## Ti (polycrystal, beta, low-energy term of two-exponential fit, for Mo, 1173 to 1873 K)
Experimental results
diffusion prefactor D0: 0.008 cm²/s